Experimental results

## Fe3Al2(SiO4)3 (Ia-3d, garnet, 298 K)
Measured results
standard entropy: 81 cal/(mol K)

## PdTe2 (P-3m1, CdI2 type, 298.15 K)
Measured results
standard entropy: 30 cal/(mol K)

## ZrN (S(298.15 K) - S(0 K), 298.15 K)
Measured results
standard entropy: 9.3 cal/(mol K)

## BeSO4 (α, 298 K)
Measured results
standard entropy: 19 cal/(mol K)

## TlBr (298 K)
Measured results
standard entropy: 29 cal/(mol K)

## NaHg4 (298 K)
Measured results
standard entropy: 73 cal/(mol K)

## Li2BeF4 (298 K)
Measured results
standard entropy: 31 cal/(mol K)

## ZnCO3 (R-3c, smithsonite, 298.15 K)
Measured results
standard entropy: 20 cal/(mol K)

## As2S3 (orpiment, 298 K)
Measured results
standard entropy: 39 cal/(mol K)

## Ag2O (298 K)
Measured results
standard entropy: 29 cal/(mol K)

## Pt5Se4 (298 K)
Measured results
standard entropy: 78 cal/(mol K)

## Na2Al2Si6O16 (crystalline, not glass, 298 K)
Measured results
standard entropy: 102 cal/(mol K)

## KCl (NaCl type, 298 K)
Measured results
standard entropy: 20 cal/(mol K)

## UO2F2 (298 K)
Measured results
standard entropy: 32 cal/(mol K)

## TiO (298 K)
Measured results
standard entropy: 8.3 cal/(mol K)

## K2Cr2O7 (298 K)
Measured results
standard entropy: 69 cal/(mol K)

## AlI3 (298 K)
Measured results
standard entropy: 48 cal/(mol K)

## CoSb0.98 (298 K)
Measured results
standard entropy: 17 cal/(mol K)

## CaCO3 (Pnma, aragonite, 298 K)
Measured results
standard entropy: 21 cal/(mol K)

## MnBr2 (CdI2 type, 298 K)
Measured results
standard entropy: 33 cal/(mol K)

## CsBrO3 (298 K)
Measured results
standard entropy: 39 cal/(mol K)

## Bi (298 K)
Measured results
standard entropy: 14 cal/(mol K)

## AgF (298 K)
Measured results
standard entropy: 20 cal/(mol K)

## CdCO3 (298 K)
Measured results
standard entropy: 25 cal/(mol K)

## NaTe (298 K)
Measured results
standard entropy: 20 cal/(mol K)

## CdCO3 (otavite, 298 K)
Measured results
standard entropy: 23 cal/(mol K)